Q: What hyperfine field has been measured for (Fe0.59Rh0.41)2O3 (R-3c, corundum, for Fe, 82 K)?
A: 520 kOe.